By experiment, one obtains for CaF2 (293 K) an elastic constant C44 of 34 GPa.
Measurements on Si (cubic, 298 K) yield an elastic constant C44 of 80 GPa.
By experiment, one obtains for PbTe (303.2 K) an elastic constant C44 of 13 GPa.
By experiment, one obtains for NH4H2PO4 (tetragonal, 298 K) an elastic constant C44 of 8.6 GPa.
By experiment, one obtains for Au an elastic constant C44 of 40 GPa.
Measurements on CaCO3 (aragonite, 298 K) yield an elastic constant C44 of 41 GPa.
By experiment, one obtains for NaCl (extrapolated to 0 K, 0 K) an elastic constant C44 of 13 GPa.
Measurements on BaSO4 (barytes) yield an elastic constant C44 of 12 GPa.
Measurements on Cd (hexagonal, 293 K) yield an elastic constant C44 of 18 GPa.
By experiment, one obtains for Al (adiabatic, 298 K) an elastic constant C44 of 28 GPa.
By experiment, one obtains for RbBr (cubic, 300 K) an elastic constant C44 of 3.8 GPa.
Measurements on PbS (Fm-3m, galena, 298 K) yield an elastic constant C44 of 25 GPa.
By experiment, one obtains for Al (fcc, 298 K) an elastic constant C44 of 28 GPa.
Measurements on MgO (adiabatic, 298 K) yield an elastic constant C44 of 148 GPa.
Measurements on Si (diamond cubic, p-type, 410 ohm cm, 298 K) yield an elastic constant C44 of 80 GPa.
By experiment, one obtains for CdS (hexagonal, class 6mm) an elastic constant C44 of 15 GPa.